composition & method & superconducting temperature [K] \\
\hline
Mo0.77N0.23 (film, γ-Mo2N cubic, thick sputtered film on (100) MgO) & experiment & 6.6 \\
Bi2Sr2CaCu2O8 (ceramic, Bi2212, onset, hot-deformed at 875 C, not annealed) & experiment & 95 \\
SmLa0.8Sr0.2CuO4 (tetragonal T*-phase, maximum reported Tc) & experiment & 24 \\
Sc0.2167Zr0.2167Nb0.2167Rh0.175Pd0.175 (Pm-3m, CsCl type) & experiment & 9.3 \\